Reported measurements

composition	transition pressure (measured) [GPa]
InSb (F-43m, zincblende, to orthorhombic Immm, rapid loading, approximate, 298 K)	3
V (bcc, to rhombohedral, He pressure medium)	63